Reported measurements

| composition | thermal conductivity [W/(m K)], measured |
|---|---|
| BeO (ceramic, 99.5% BeO co-fired tape, 373 K) | 201 |
| Si0.7Ge0.3 (polycrystal, undoped, sintered, 2 um grain size, reduced by boundary scattering, 298 K) | 4.3 |
| CaCO3 (aragonite, 293 K) | 2.24 |
| Y3Al5O12 (Ia-3d, garnet, Yb-doped, 298 K) | 11.2 |
| Sb1.48Bi0.52Te3 (polycrystal, lattice part, p-type, 0.01 wt% Pb doped, sintered and pressed, 298 K) | 0.876 |
| Al6Si2O13 (ceramic, mullite, corrected to zero porosity, 1473 K) | 3.851 |
| Pt (fcc, room temperature or 0-100 C mean) | 69.5 |
| Ti2AlC (211 MAX phase, 298 K) | 33 |
| Ag (223 K) | 421 |
| Al (99.99% purity (4N), 70 K) | 484 |
| W2C (hexagonal) | 30.1 |
| TiO2 (density 4.01 g/cm3, before irradiation) | 6.9 |
| TiO2 (tetragonal) | 8.3 |
| MoS2 (monolayer) | 40 |
| MgAl2O4 (ceramic, spinel, 3-10% porosity, 373 K) | 14 |
| B4C (ceramic, 10B-enriched, 96% dense, 350 K) | 20 |
| TiC (film, 298 K) | 34 |
| Bi (R-3m, A7, in the basal plane) | 9.15 |
| Cu (pure, 293 K) | 395 |
| TiO2 (P42/mnm, rutile, in the basal plane, 50 K) | 45 |
| Sr0.9La0.1TiO3 (ceramic, n-type, Bi2O3 added in synthesis, 1100 K) | 1.292 |
| KCr(SO4)2(H2O)12 (chrome alum, 83 K) | 1.3 |
| InSb (1e+17 carriers per cm³, n-type, 273 K) | 18 |
| Al2O3 (R-3c, ceramic, α (corundum), 99-99.7% purity, density 3.89-3.96 g/cm3, 298 K) | 30.4 |
| Fe0.65Ni0.35 (Fm-3m, fcc, 298 K) | 10.5 |
| Be (298 K) | 156 |
| Mo (1473 K) | 91.8 |
| Al (Fm-3m, fcc) | 234.46 |
| Re (373 K) | 46.58 |
| TiC | 34.31 |
| Fe (1100 K) | 30.2 |
| C (polycrystal, graphite, pyrolytic graphite, highly oriented, processed below 2500 C, in the basal plane, 2478 K) | 87.9 |